Laboratory data

Q: What elastic constant C44 has been measured for MoS2?
A: 18.9 GPa.

Q: What elastic constant C44 has been measured for Al2O3 (R-3c, α, 300 K)?
A: 147.39 GPa.

Task: give the experimental result for Tb (P63/mmc, α, close-packed hexagonal, 300 K).
Answer: elastic constant C44 21.75 GPa

Task: give the experimental result for RbCl (Fm-3m, NaCl type, 298 K).
Answer: elastic constant C44 4.753 GPa

Q: What elastic constant C44 has been measured for Fe2SiO4 (fayalite (olivine), 298 K)?
A: 32.3 GPa.

Q: What elastic constant C44 has been measured for PbF2 (Fm-3m, CaF2 type, 298 K)?
A: 21 GPa.

Q: What elastic constant C44 has been measured for NiFe2O4 (Fd-3m, spinel, 298 K)?
A: 81.2 GPa.

Q: What elastic constant C44 has been measured for KNbO3 (cubic)?
A: 90 GPa.

Q: What elastic constant C44 has been measured for Fe (low reliability, 300 K)?
A: 117.83 GPa.

Task: give the experimental result for KI (fcc, adiabatic, 300 K).
Answer: elastic constant C44 3.69 GPa

Q: What elastic constant C44 has been measured for CsBr (573 K)?
A: 4.93 GPa.

Q: What elastic constant C44 has been measured for Mg (P63/mmc, hcp, 298 K)?
A: 16.7 GPa.